Measured properties

Experiment gives Al2O3 (ceramic, cutting-tool ceramic) a Young's modulus of 380 GPa.